## Al2O3 ((11-20) face, Al 2p, take-off angle 20 deg, C 1s at 284.8 eV, for Al)
Lab-measured results
core-level binding energy: 74 eV

## CdTe (4d3/2, relative to valence band top, for Cd)
Lab-measured results
core-level binding energy: 10.72 eV

## Os (O2, for Os)
Lab-measured results
core-level binding energy: 58 eV

## NdBa0.5Sr0.5Co1.8Cu0.2O5 (P4/mmm, tetragonal double perovskite, 2p1/2, Co3+ component, oxygen content 5+delta, for Co)
Lab-measured results
core-level binding energy: 793.1 eV

## Ta (3s1/2, for Ta)
Lab-measured results
core-level binding energy: 2705 eV

## NaPO3 (2p3/2, for P)
Lab-measured results
core-level binding energy: 134 eV

## Po (3d5/2, for Po)
Lab-measured results
core-level binding energy: 2683 eV

## Cr (Cr 2p3/2, for Cr)
Lab-measured results
core-level binding energy: 573.1 eV

## Tl (5d5/2, for Tl)
Lab-measured results
core-level binding energy: 13.43 eV

## Te (4s, for Te)
Lab-measured results
core-level binding energy: 169.6 eV

## YBa2Cu3O7 (orthorhombic, 2p3/2, Cu2+ d9 component, for Cu, 300 K)
Lab-measured results
core-level binding energy: 932.9 eV

## TiO2 (powder, Ti 2s, carbon-doped, mainly anatase with some rutile, for Ti)
Lab-measured results
core-level binding energy: 564.6 eV

## GaAs (As 3d, sulfidation-treated surface, deconvoluted As-Ga component, for As)
Lab-measured results
core-level binding energy: 41.3 eV

## CdTeO3 (powder, Te 3d5/2, pressed powder, sputter-cleaned, some reduced to CdTe, for Te)
Lab-measured results
core-level binding energy: 576 eV

## Sr0.86Ce0.14FeO3 (powder, perovskite, Fe 2p3/2, Fe(III) component, oxygen-deficient (3-delta), for Fe)
Lab-measured results
core-level binding energy: 710.3 eV

## Rh (N1, for Rh)
Lab-measured results
core-level binding energy: 81 eV